In the laboratory, MnWO4 (at 589 nm, huebnerite, least principal value) shows a refractive index of 2.17.
In the laboratory, ZnTe (F-43m, zinc blende) shows a refractive index of 2.72.
According to lab measurements, CuSO4 (Pnma, at 589 nm, chalcocyanite, greatest principal value) has a refractive index of 1.739.
In the laboratory, Na3(SO4)(NO3)(H2O) (at 589 nm, darapskite, monoclinic, least principal value) shows a refractive index of 1.391.
In the laboratory, ZnSe (polycrystal, at 9800 nm, CVD) shows a refractive index of 2.4077.
In the laboratory, LiNbO3 (at 633 nm) shows a refractive index of 2.2.
According to lab measurements, SiO2 (amorphous, at 4300 nm) has a refractive index of 1.37.
According to lab measurements, Ca2MnAl2BSi4O15(OH) (at 589 nm, axinite, Mn end-member, greatest principal value) has a refractive index of 1.688.
In the laboratory, CeO2 (film, at 550 nm, evaporated, substrate at 350 C) shows a refractive index of 2.42.
According to lab measurements, Se (at 1150 nm, along c) has a refractive index of 3.573.
According to lab measurements, Ca12Al2Si18O51(H2O)18 (at 589 nm, tacharanite, single value) has a refractive index of 1.54.
According to lab measurements, LiSiAlO4 (at 589 nm, uniaxial form, in the basal plane) has a refractive index of 1.573.
According to lab measurements, SnI4 (at 671 nm) has a refractive index of 2.063.
In the laboratory, MgF2 (film, at 550 nm, evaporated film, substrate at 300 C, packing density 0.98) shows a refractive index of 1.39.
In the laboratory, Pt(NH3)2(SCN)2 (isomer with NH3 trans to NH3, greatest principal value) shows a refractive index of 1.99.
According to lab measurements, CaAl2Si4O12(H2O)6 (at 589 nm, chabazite, natural, pseudo-rhombohedral, middle principal value) has a refractive index of 1.4852.
According to lab measurements, MgHBO3 (C2221, at 589 nm, szaibelyite, middle principal value) has a refractive index of 1.646.
In the laboratory, Ca2ThSi8O20 (I422, at 589 nm, ekanite, in the basal plane) shows a refractive index of 1.58.
According to lab measurements, SmF3 (at 589 nm) has a refractive index of 1.595.
According to lab measurements, Mo (at 400 nm, 298 K) has a refractive index of 3.03.
According to lab measurements, CaCl2 (at 589 nm, least principal value) has a refractive index of 1.6.
In the laboratory, Ca6Al2(SO4)3(OH)12(H2O)26 (P31c, at 589 nm, ettringite, along c) shows a refractive index of 1.458.
According to lab measurements, CaTiSiO5 (at 671 nm, titanite, least principal value) has a refractive index of 1.9062.
In the laboratory, C (diamond, red light) shows a refractive index of 2.41.